Experimental results

formula	core-level binding energy (experimental) [eV]
Cr2O3 (film, 2p3/2, native oxide on Co-Cr coating, for Cr)	576.5
KF (2p3/2, for K)	293.1
MoS2 (Mo 3d5/2, C 1s = 285 eV reference, for Mo)	229.6
TiS2 (amorphous, film, 2p1/2, for S)	162.5
Li2WO4 (4f7/2, for W)	35.7
Fe (2p3/2, for Fe, 298 K)	706.6
NH4Cl (solid, N 1s, for N)	401.8
Mo (3d5/2, for Mo)	228
Na2HAsO4 (3d, for As)	45.5
TlFe2Se2 (2p3/2, for Fe, 100 K)	708.04
Mn (2p3/2, for Mn)	638.2
Ru (4p, for Ru)	43
(NH4)3InF6 (3d5/2, for In)	445.3
Dy (4d5/2, for Dy)	155
Sc (2p3/2 (L3), for Sc)	399
MoS2 (monolayer, 2s, for S)	227.2
C3N4 (powder, graphitic (g-C3N4), 1s, N-C-N carbon, C-C reference peak at 284.8 eV, for C)	288.39
Ho (5s, for Ho)	51
LiNi0.78Co0.1Mn0.1Cr0.02O2 (2p3/2, fitted Cr3+ component, C 1s = 284.6 eV, for Cr)	575.7
PbSe (4f5/2, Na and Cl doped, for Pb)	142.4
YPt2Al3 (Cmmm, Al 2s, for Al)	117.2
SiC (Si 2p, lower of two fitted components, substrate under epitaxial graphene, for Si)	101.1
KSeCN (powder, 2p3/2, relative to vacuum, charging-corrected with C 1s = 290.0 eV, for K)	296.5
Fe2O3 (1s, C 1s set at 284.9 eV, for O)	529.9
MnO2 (3s, low-energy multiplet component, for Mn)	83.7
S (1s, from valence band top, for S)	2472
Ga2O3 (C2/m, film, β, 1s, after 300 s Ar+ etching, O-deficient surface, for O)	531.1
Cu (3p, for Cu)	75.25
TiO2 (Ti 3p, for Ti)	37
Y3Al5O12 (Ia-3d, garnet, Al 2p, octahedral Al site, for Al)	74.3
Ca10(PO4)6(OH)2 (film, 2p, sputtered in O2, C 1s at 284.6 eV, for P)	133.5
Mg (2s, relative to vacuum level (work function added), for Mg)	92.25